Experimental results

In the laboratory, Sm4CrSi3NO12 (P63, apatite-like) shows a density of 5.7 g/cm³.
In the laboratory, AgPbSbS3 (freieslebenite, monoclinic) shows a density of 6.2 g/cm³.